Experimental results

Ni2Si | experimental | Young's modulus 160.88 GPa
Pd77.5Ag6Si16.5 (amorphous) | experimental | Young's modulus 77 GPa
Mo (polycrystal, wire, along its axis) | experimental | Young's modulus 365.4 GPa
Al2O3 (ceramic, 298 K) | experimental | Young's modulus 400 GPa
TiC (refractory fibre) | experimental | Young's modulus 450 GPa
Al (along [110]) | experimental | Young's modulus 72.6 GPa
Nb2AlC (211 MAX phase) | experimental | Young's modulus 294 GPa
Mg (polycrystal, average modulus, 298 K) | experimental | Young's modulus 41 GPa
S | experimental | Young's modulus 18 GPa
SiC | experimental | Young's modulus 393 GPa
BaTiO3 | experimental | Young's modulus 113 GPa
Gd (low reliability) | experimental | Young's modulus 56.2 GPa